Laboratory data

When GaSb (for Zn) is measured, the diffusion prefactor D0 is 0.04 cm²/s.